Laboratory data

[lab-measured] KPF6 (approximate): melting point = 575 °C
[lab-measured] SnO2: melting point = 2000 °C
[lab-measured] Sn2SbS2I3 (congruent): melting point = 415 °C
[lab-measured] MoCl5: melting point = 188 °C
[lab-measured] Cr5B3 (I4/mcm, Cr5B3 type, incongruent): melting point = 1900 °C
[lab-measured] S: melting point = 115.2 °C
[lab-measured] CaCN2 (sublimes above 1150 C): melting point = 1300 °C
[lab-measured] AgSbS2: melting point = 509 °C
[lab-measured] CdCrF5 (incongruent): melting point = 838 °C
[lab-measured] Mo3Si: melting point = 2050 °C
[lab-measured] Te (approximate): melting point = 450 °C
[lab-measured] TiF3 (hexagonal): melting point = 1200 °C
[lab-measured] Bi: melting point = 271 °C
[lab-measured] ThTe (Pm-3m, CsCl type, in flowing inert gas at 1 to 3 atm): melting point = 1680 °C
[lab-measured] SbCl3: melting point = 72 °C
[lab-measured] YBa2Cu3O7 (123, incongruent, approximate, depends on oxygen partial pressure): melting point = 1020 °C
[lab-measured] Zr0.95Y0.05O1.975: melting point = 2730 °C
[lab-measured] Sc5Re24 (Ti5Re24 type): melting point = 2575 °C
[lab-measured] K2Ag2SnSe4 (monoclinic, approximate): melting point = 510 °C
[lab-measured] V2C (ε-Fe3N type): melting point = 2180 °C
[lab-measured] TiB2 (ceramic): melting point = 3127 °C
[lab-measured] B9H15 (n-isomer): melting point = 2.6 °C
[lab-measured] Si: melting point = 1427 °C
[lab-measured] CaTiO3: melting point = 1980 °C